Values from experiment

As measured, Rb(HSO4)(H2SO4) (mean, unprotonated O, H2SO4 tetrahedra, for S-O) is found to have a bond length of 1.419 Å. Tm (P63/mmc, hcp, for Tm-Tm, 298 K) was studied experimentally, and its bond length equals 3.447 Å. GaS (hP8, for Ga-S) was studied experimentally, and its bond length equals 2.33 Å. MnCa2(AsO4)2(H2O)2 (brandtite, shortest in octahedron, for Mn-O) was studied experimentally, and its bond length equals 2.11 Å. As measured, Pb0.92Mo6S7.5 (R-3, rhombohedral, shortest distance from M atom in site 1, for Pb-S) is found to have a bond length of 2.786 Å. LiBO2 (4-coordinate Li site, for Li-O) was studied experimentally, and its bond length equals 2.05 Å. ReCl3 (within Re3Cl9 cluster, for Re-Re) was studied experimentally, and its bond length equals 2.49 Å. As measured, LaB3O6 (C2/c, shortest, for La-O) is found to have a bond length of 2.46 Å.